Reported measurements

Bi12GeO20 (cubic) was studied experimentally, and its piezoelectric coefficient e14 equals 0.99 C/m².
CdTe (F-43m, zincblende, 77 K) was studied experimentally, and its piezoelectric coefficient e14 equals 0.0335 C/m².
As measured, GaAs (F-43m, zinc blende) is found to have a piezoelectric coefficient e14 of -0.16 C/m².
SiO2 (quartz) was studied experimentally, and its piezoelectric coefficient e14 equals -0.0436 C/m².
As measured, SiO2 (α-quartz) is found to have a piezoelectric coefficient e14 of -0.0406 C/m².
SiO2 (quartz, left-hand quartz, crystal axes) was studied experimentally, and its piezoelectric coefficient e14 equals -0.0406 C/m².
As measured, ZnTe (F-43m, sphalerite) is found to have a piezoelectric coefficient e14 of 0.027 C/m².
ZnS (cubic, magnitude only) was studied experimentally, and its piezoelectric coefficient e14 equals 0.17 C/m².
InP (cubic) was studied experimentally, and its piezoelectric coefficient e14 equals 0.042 C/m².
GaAs (F-43m, zincblende, magnitude) was studied experimentally, and its piezoelectric coefficient e14 equals 0.16 C/m².
As measured, CdTe (F-43m, zincblende, magnitude) is found to have a piezoelectric coefficient e14 of 0.0335 C/m².